Laboratory data

| compound | linear thermal expansion coefficient [10⁻⁶/K], experimental |
|---|---|
| TiN (cubic) | 9.95 |
| Pu (Im-3m, ε) | 25.7 |
| NpN (298 K) | 7.8 |
| Mg (hexagonal, 273 to 373 K) | 24.5 |
| KH2PO4 (in the basal plane, 300 K) | 26.8 |
| Be (polycrystal, c.p.h., 100 K) | 1.3 |
| Pt (99.85% Pt, 293 K) | 8.82 |
| ZrV2O7 (ceramic, 170 to 340 K) | 15.89 |
| Th (mean from 20 °C, 293 to 673 K) | 11.6 |
| Th (773 K) | 12.1 |
| Al23O27N5 (ceramic, ALON, cubic, 303 to 473 K) | 5.8 |
| Al2O3 (powder, along a, 293 to 773 K) | 7.1 |
| HfO2 | 5.9 |
| Mg2Si2O6 (protoenstatite, mean, above 1087 C, along a) | 24.8 |
| S (orthorhombic) | 64.1 |
| Y2O3 (300 K) | 6.56 |
| CsMg2Al5Si4O18 (P6/mcc, polycrystal, hexagonal cordierite, average linear, crystallized from glass, 295 to 1073 K) | 2.2 |
| Zn (room temperature or 0-100 C mean) | 26.3 |
| CaMg(CO3)2 (dolomite, in the basal plane, 298 K) | 3.76 |
| Al (fcc, 293 K) | 22.4 |
| Al (99.996% purity, 293 to 773 K) | 27.4 |
| Fe72Pt28 (atomically disordered, near Curie temperature (371 K)) | -34 |
| SiO2 (amorphous, fused silica, 298 K) | 0.42 |
| TaC (cubic face-centered, 293 to 2073 K) | 8.29 |
| UP2O7 (873 to 1773 K) | -6.3 |
| Zn (mean over directions, 273 to 573 K) | 34.4 |
| SiO2 (tridymite, well-ordered tridymite S, after H3PO4 treatment, mean over axes, 473 to 573 K) | 0 |
| LuAlO3 (perovskite, average of literature values, along a, 298 K) | 12 |
| Fe2(MoO4)3 (orthorhombic Sc2(WO4)3 type, along a, 813 to 1073 K) | -1.94 |
| Cu (film, electroplated, cyanide bath) | 16.7 |
| Y (polycrystal, α, 298 K) | 10.6 |
| Si (cubic, 1400 K) | 4.42 |